Reported measurements

## In (EPT-76 temperature scale)
Experimental results
superconducting temperature: 3.4 K

## Ti62.5Hf2.5Nb35 (polycrystal, recrystallized 875 C, then cold drawn wire)
Experimental results
superconducting temperature: 9 K

## Nb3Ga
Experimental results
superconducting temperature: 21 K

## Zn
Experimental results
superconducting temperature: 0.89 K